Values from experiment

composition, source, diffusion prefactor D0 [cm²/s]
"InAs (for Ge, 873 to 1173 K)", experimental, 3.74e-06
"Al2O3 (above 1450 C, for O)", experimental, 15